Reported measurements

- ZnMn2O4 (tetragonally distorted spinel, pseudo-cubic spinel cell): unit cell (experimental) a = 8.087 Å, c = 9.254 Å
- CeCo2.7Ga2.3 (HoNi2.6Ga2.4 type): unit cell (experimental) a = 8.731 Å, c = 4.155 Å
- Na2Ti4O9: unit cell (experimental) a = 23.108 Å, b = 2.939 Å, c = 10.653 Å
- Rb2CdMn(BeF4)3 (P213, langbeinite type): unit cell (experimental) a = 10.285 Å